Reported measurements

ZnO (film, undoped, spray deposited) | measured | optical gap 3.3 eV
CdTe (0 K) | measured | optical gap 1.6 eV
SnO2 (bulk) | measured | optical gap 3.62 eV
InBi0.04Sb0.96 (film, epilayer on GaAs, direct-gap absorption fit, optical absorption, 298 K) | measured | optical gap 0.13 eV
ZnIn2S4 (nanosheet component of WO3 composite) | measured | optical gap 2.4 eV
CuInSe2 (film, Cu-poor film, Cu:In:Se = 21.9:25.8:52.3, deposited at 450 C, transmission and reflectance) | measured | optical gap 1.02 eV
Zn0.12Mg0.88O (Fm-3m, film, rocksalt, optical transmission) | measured | optical gap 6.25 eV
TiO2 (amorphous, film, sputtered, vacuum annealed at 350 °C, optical absorbance) | measured | optical gap 3.35 eV
CdS (film, direct; chemical bath, 0.4 mol/L ammonia, nanocrystalline, UV-vis Tauc plot) | measured | optical gap 2.42 eV
Si (n-type wafer with thermal oxide film, photoacoustic spectroscopy, 298 K) | measured | optical gap 1.11 eV
Nd0.9Eu0.1CrO3 (Pnma, polycrystal, orthorhombic perovskite, direct, Tauc plot, UV-Vis diffuse reflectance) | measured | optical gap 3.2 eV
Zn0.81Ga0.19O0.81N0.19 (powder, ZnO-GaN solid solution) | measured | optical gap 2.4 eV
Si (amorphous, film, solar-cell amorphous silicon, typically hydrogenated (a-Si:H)) | measured | optical gap 1.7 eV
Si0.692H0.28N0.028 (amorphous, film, hydrogenated, 28 at.% H, 2.8 at.% N, ellipsometry) | measured | optical gap 1.62 eV
Ta2O5 (approximate) | measured | optical gap 4.0 eV
Cu3N (film, indirect, deposited at N2 flow ratio 0.7, 5.0 Pa, Tauc plot) | measured | optical gap 1.53 eV
ZnSiP2 (295 K) | measured | optical gap 2.22 eV
InBi0.04Sb0.96 (film, on GaAs, low-energy absorption tail, optical absorption fit, 298 K) | measured | optical gap 0.13 eV
Si (amorphous, film, hydrogenated a-Si:H, LEPECVD at 200-350 °C) | measured | optical gap 1.9 eV
ZnS (film, direct, polycrystalline chemical bath film annealed in air at 500 C, optical absorption) | measured | optical gap 3.82 eV
CdS (approximate value, optical absorption edge) | measured | optical gap 2.4 eV
EuTe (absorption edge, optical absorption, 298 K) | measured | optical gap 2.0 eV
CdTe (film, electrodeposited at 1365 mV, CdCl2 treated, UV-Vis absorption, 298 K) | measured | optical gap 1.49 eV
As2S3 (amorphous, film, spin-coated, UV photo-annealed 1 h, Tauc plot) | measured | optical gap 2.32 eV